Experimental results

In the laboratory, CrB2 shows a microindentation hardness of 1780 kgf/mm².
According to lab measurements, V3B2 (load 50 g) has a microindentation hardness of 2280 kgf/mm².